Values from experiment

TmMn12 (I4/mmm, ThMn12 type, from data above the Neel temperature; small Mn contribution included, for Tm) by measurement -> effective paramagnetic moment 7.6 μB
EuRh2Ge2 (for Eu) by measurement -> effective paramagnetic moment 7.94 μB
Co(NH4)2(SO4)2(H2O)6 (Tutton salt, for Co, along principal axis 2, 296 K) by measurement -> effective paramagnetic moment 4.47 μB
Pr2NiB10 (Pbam, for Pr) by measurement -> effective paramagnetic moment 3.51 μB
Y2Fe17 (for Fe) by measurement -> effective paramagnetic moment 3.96 μB
Ni0.95S (P63/mmc, powder, NiAs type, dilute Fe impurities (0.1-2%) substituted for Ni, excess susceptibility per Fe, for Fe, 4.2 to 70 K) by measurement -> effective paramagnetic moment 1.2 μB
FeB (for Fe) by measurement -> effective paramagnetic moment 1.8 μB
DyAu2Si2 (for Dy) by measurement -> effective paramagnetic moment 10.6 μB
Fe4(Fe(CN)6)3 (powder, Prussian Blue, per high-spin Fe(III); hydrate with 14-16 H2O per formula unit, for Fe, 10 to 300 K) by measurement -> effective paramagnetic moment 5.98 μB
Fe2O3 (amorphous, film, sample with Néel temperature 80 K, for Fe) by measurement -> effective paramagnetic moment 2.5 μB
BaTbO3 (n_eff from susceptibility at 300 K, for Tb, 300 K) by measurement -> effective paramagnetic moment 7.75 μB
K3Fe(CN)6 (low-spin Fe(III), for Fe, 300 K) by measurement -> effective paramagnetic moment 2.25 μB